Experimental results

CdTe (low-resistivity n-type, with Ag) | experimental | Schottky barrier for electrons 0.65 eV